According to lab measurements, InSb (300 K) has an elastic constant C12 of 36.45 GPa.
In the laboratory, Sr (298 K) shows an elastic constant C12 of 9.9 GPa.
According to lab measurements, Nd (dhcp) has an elastic constant C12 of 24.62 GPa.
According to lab measurements, Gd3Fe5O12 (Ia-3d, garnet, 298 K) has an elastic constant C12 of 125 GPa.